compound & method & activation energy of diffusion [kJ/mol] \\
\hline
Ti0.85Fe0.15 (β, chemical interdiffusion, for Fe, 973 to 1573 K) & experiment & 214 \\
Ni (for Mo, 1400 to 1600 K) & experiment & 288 \\
Pt (Fm-3m, fcc, for Pt) & experiment & 278 \\
Ni0.9Al0.1 (disordered Ni-rich solid solution, interdiffusion, Boltzmann-Matano, for Al) & experiment & 233 \\
Al2O3 (ceramic, Alsint ceramic, for H, 1273 to 1673 K) & experiment & 80 \\
In0.12Pb0.88 (polycrystal, for Ag, 403 to 523 K) & experiment & 52 \\
Mo (bcc, for Mo, 1360 to 2773 K) & experiment & 488 \\
La (polycrystal, γ, for La, 1140 to 1170 K) & experiment & 103 \\
Fe (α, for C) & experiment & 88 \\
Fe (Fm-3m, γ, for Fe) & experiment & 284 \\
Ni (polycrystal, for Ni, 1040 to 1404 K) & experiment & 285 \\
W (for Ir, 2007 to 2960 K) & experiment & 506 \\